Experimental results

| formula | hole mobility [cm²/(V s)], experimental |
|---|---|
| Si (maximum value) | 500 |
| Si (typical bulk value) | 480 |
| PbS (purest available material, drift, 300 K) | 1000 |
| Te (trigonal, 300 K) | 1200 |
| GaN (film, 1.5e+18 carriers per cm³, p-type, Mg-doped, MOVPE epilayer, 298 K) | 3 |
| Ge (cubic, 300 K) | 1900 |
| Ag2S (β, 373 K) | 19 |
| SiC (P63mc, 6H, 600 K) | 8 |
| GaAs0.9Sb0.1 (film, 1.2e+18 carriers per cm³, vapour-grown epitaxial single crystal, 300 K) | 55 |
| ZnS | 16 |
| Hg0.78Cd0.22Te (film, 2e+15 carriers per cm³, p-type as-grown MBE layer, (111)B orientation, Hall, 23 K) | 1100 |
| SiC (F-43m, 3C, maximum value, 300 K) | 40 |
| ZnS (purest available material, drift, 300 K) | 10 |
| GaSb (1.9e+17 carriers per cm³, undoped, p-type, Hall, 300 K) | 505 |
| ZnSiAs2 (I-42d, 1e+19 carriers per cm³, p-type, 0.1% Ga doped, 298 K) | 50 |
| InP (F-43m, 1e+17 carriers per cm³, zincblende, approximate, doping about 1e17 cm-3, 77 K) | 600 |
| ZnSe (6e+17 carriers per cm³, p-type layer, Na-implanted and annealed, highest value observed, Hall) | 7 |
| CeOs4P12 (Im-3, 5e+19 carriers per cm³, filled skutterudite, LaFe4P12 type, p-type, as-grown, Hall, 298 K) | 73 |
| ZnO (1e+13 carriers per cm³, p-type surface layer, treated at 900 to 1000 °C, grown layers removed) | 11 |
| Ge (heavy holes, 300 K) | 1860 |
| SiC (P63mc, 4H, varies with doping density, 300 K) | 115 |
| InAs (F-43m, zincblende, light holes, 300 K) | 8000 |
| Cu2S (Aem2, α) | 5 |
| CuInSe2 (298 K) | 50 |
| SiC (4H, bulk, 300 K) | 120 |
| AlSb (F-43m, zincblende, carrier density below 1e15 cm-3, 300 K) | 450 |
| SiC (P63mc, 2e+17 carriers per cm³, 6H, p-type, Al-doped, Hall) | 83 |
| InP (F-43m, 1e+19 carriers per cm³, zincblende, Zn- or Cd-doped, 300 K) | 50 |
| PbTe (1.5e+19 carriers per cm³, p-type, Au-doped 1.2e-2 at.%, Hall, 77 K) | 2300 |
| Ge (Fd-3m, diamond, high-purity, 300 K) | 1900 |
| ZnSe (film, p-type, N-doped, 2.15e17 cm-3 holes at 293 K, Hall, 77 K) | 220.5 |
| HgTe (cubic, 300 K) | 350 |